{"formula": "Be (enthalpy of atomisation at 298 K, 298 K)", "source": "lab-measured", "cohesive energy [kcal/mol]": 78.25}
{"formula": "Zn (heat of formation of gaseous atoms)", "source": "lab-measured", "cohesive energy [kcal/mol]": 31}
{"formula": "Lu (hcp, heat of sublimation at 25 C, 298 K)", "source": "lab-measured", "cohesive energy [kcal/mol]": 102.2}
{"formula": "Pr (hcp, heat of sublimation)", "source": "lab-measured", "cohesive energy [kcal/mol]": 80}
{"formula": "LiH (atomization energy per formula unit)", "source": "lab-measured", "cohesive energy [kcal/mol]": 112.1}
{"formula": "Tl (heat of atomization at 300 K, 300 K)", "source": "lab-measured", "cohesive energy [kcal/mol]": 43}
{"formula": "K (heat of atomization at 0 K, 0 K)", "source": "lab-measured", "cohesive energy [kcal/mol]": 21.42}
{"formula": "Ti (heat of atomization, 300 K)", "source": "lab-measured", "cohesive energy [kcal/mol]": 112.7}